## Si (film, polycrystalline LPCVD film, approximate)
Experimental results
Young's modulus: 160 GPa

## Lu (P63/mmc, hcp, 298 K)
Experimental results
Young's modulus: 68.6 GPa

## MgAl2O4 (Fd-3m, ceramic, spinel, sample density 3.510 g/cm3, 298 K)
Experimental results
Young's modulus: 263.6 GPa

## Au (listed for Au(111) surface)
Experimental results
Young's modulus: 77 GPa

## Co (hcp)
Experimental results
Young's modulus: 211 GPa

## LiAlSi2O6 (ceramic, keatite type)
Experimental results
Young's modulus: 118 GPa

## Mo5SiB2
Experimental results
Young's modulus: 383 GPa

## ZrO2 (ceramic, density 6030 kg/m3)
Experimental results
Young's modulus: 218 GPa

## SiO2 (amorphous, fused silica, 1173 K)
Experimental results
Young's modulus: 82 GPa

## C (Fd-3m, film, diamond, CVD polycrystalline film, approximate, 1073 K)
Experimental results
Young's modulus: 820 GPa

## Li1.3Al0.3Ti1.7(PO4)3
Experimental results
Young's modulus: 115 GPa

## W (773 K)
Experimental results
Young's modulus: 382.46 GPa

## Be2C (fibre or wire, along its axis)
Experimental results
Young's modulus: 310 GPa

## Mn (polycrystal, α, annealed, 673 K)
Experimental results
Young's modulus: 169 GPa

## ZrSi2 (293 K)
Experimental results
Young's modulus: 263 GPa

## Te (helical chain, along c, 300 K)
Experimental results
Young's modulus: 42 GPa